ZnO by measurement -> ionisation energy 7.82 eV
PbS by measurement -> ionisation energy 5 eV
CdTe ((110) face) by measurement -> ionisation energy 5.78 eV
GaAs ((100) face, S-passivated surface, not clean; another sample) by measurement -> ionisation energy 6.28 eV
BaO by measurement -> ionisation energy 5 eV
AlAs by measurement -> ionisation energy 6 eV
Ge ((111) face, cleaved surface, cube-law extrapolated threshold) by measurement -> ionisation energy 4.8 eV
SnO2 (valence band maximum relative to vacuum) by measurement -> ionisation energy 7.9 eV
Si ((111) face, approximate value) by measurement -> ionisation energy 5 eV
CuI by measurement -> ionisation energy 6 eV
Sn2S3 (300 K) by measurement -> ionisation energy 4.66 eV
GaAs ((110) face, 1x1 surface) by measurement -> ionisation energy 5.48 eV
KI (photoemission threshold) by measurement -> ionisation energy 7.3 eV
RbI by measurement -> ionisation energy 7.12 eV
RbI (photoemission threshold) by measurement -> ionisation energy 7.3 eV
C (diamond, photoelectric threshold, 298 K) by measurement -> ionisation energy 6.02 eV
CdS ((110) face, 1x1 surface) by measurement -> ionisation energy 6.7 eV
SiC (cubic, photoemission threshold) by measurement -> ionisation energy 7 eV
Si by measurement -> ionisation energy 5.33 eV
GaP by measurement -> ionisation energy 6.05 eV
Si (photothreshold) by measurement -> ionisation energy 5.1 eV
EuSe (Fm-3m, cubic) by measurement -> ionisation energy 4.5 eV
Rb3Sb (film, effective photoemission threshold of photocathode) by measurement -> ionisation energy 2.2 eV
In2O3 (film, printed 2D film) by measurement -> ionisation energy 6.03 eV